Reported measurements

Researchers measured Na(Li1.5Al1.5)Al6(Si6O18)(BO3)3(OH)4 (elbaite, mean of 22 tests, natural mineral) and found that its microindentation hardness is 1237 kgf/mm².

When NiSi (773 K) is measured, the microindentation hardness is 256 kgf/mm².

Researchers measured CuGaTe2 (I-42d, polycrystal, chalcopyrite) and found that its microindentation hardness is 360 kgf/mm².

Researchers measured CeC2 (load 400 g) and found that its microindentation hardness is 219 kgf/mm².

Researchers measured Ta2Be17 (hexagonal) and found that its microindentation hardness is 1120 kgf/mm².

Researchers measured Zr0.65Y0.6Pr0.1O2.35 (Fm-3m, cubic fluorite) and found that its microindentation hardness is 1235 kgf/mm².

When Pb5Sb4S11 (boulangerite, natural mineral, mean value) is measured, the microindentation hardness is 166 kgf/mm².

Researchers measured SiC (50 g load) and found that its microindentation hardness is 3500 kgf/mm².

Researchers measured ZnGeP2 (I-42d, chalcopyrite) and found that its microindentation hardness is 980 kgf/mm².

Researchers measured Cu60Zr40 (amorphous, edge of injection-cast rod) and found that its microindentation hardness is 425 kgf/mm².

Researchers measured CoSbTe (approximate) and found that its microindentation hardness is 500 kgf/mm².

Researchers measured WB2 (load 30 g) and found that its microindentation hardness is 2660 kgf/mm².

Researchers measured VAl3 and found that its microindentation hardness is 395 kgf/mm².

Researchers measured In0.823Ga0.177As (load 20 g, extrapolated to crack-free impressions) and found that its microindentation hardness is 438.6 kgf/mm².

Researchers measured CoSi (P213, cubic) and found that its microindentation hardness is 600 kgf/mm².

When Cr3C2 (load 150 g, anisotropic) is measured, the microindentation hardness is 1800 kgf/mm².

When VN (50 g load, 293 K) is measured, the microindentation hardness is 1520 kgf/mm².

When ThB6 (Pm-3m, cubic, D2_1 type, 20 g load) is measured, the microindentation hardness is 1740 kgf/mm².

Researchers measured TaB2 (P6/mmm, AlB2 type) and found that its microindentation hardness is 1700 kgf/mm².

When VSi2 (100 g load) is measured, the microindentation hardness is 1090 kgf/mm².

When TiN (face-centred cubic) is measured, the microindentation hardness is 2450 kgf/mm².

When TaN (hexagonal) is measured, the microindentation hardness is 1000 kgf/mm².

When Al2Cu is measured, the microindentation hardness is 560 kgf/mm².

Researchers measured VSi2 (hexagonal) and found that its microindentation hardness is 1090 kgf/mm².